Table 6. Band gap of some solids
Material	$E_g$ (eV)
CdSe	1.74
CdAlInS₄	3.2